Laboratory data

## ZnS (cubic, constant E, 77 K)
Experimental results
elastic constant C11: 107.11 GPa

## NaCl (Fm-3m, halite, 298 K)
Experimental results
elastic constant C11: 49.1 GPa

## LiF (Fm-3m, rocksalt)
Experimental results
elastic constant C11: 112 GPa

## Ta (cubic, 298 K)
Experimental results
elastic constant C11: 267 GPa

## BaSO4 (barite, 308 K)
Experimental results
elastic constant C11: 92.61 GPa

## ThO2 (298 K)
Experimental results
elastic constant C11: 367 GPa

## BaSO4 (barite)
Experimental results
elastic constant C11: 88.3 GPa

## YNi2B2C (300 K)
Experimental results
elastic constant C11: 294 GPa

## Au
Experimental results
elastic constant C11: 189 GPa

## PbF2 (cubic, 300 K)
Experimental results
elastic constant C11: 88.8 GPa

## Mn2SiO4 (olivine, 298 K)
Experimental results
elastic constant C11: 258.4 GPa

## MgO (periclase, 298 K)
Experimental results
elastic constant C11: 294 GPa

## SiC (P63mc, 6H, 70 to 300 K)
Experimental results
elastic constant C11: 500 GPa

## Ta (80 K)
Experimental results
elastic constant C11: 266.52 GPa

## U
Experimental results
elastic constant C11: 215 GPa

## CdS (hexagonal, 298 K)
Experimental results
elastic constant C11: 84.31 GPa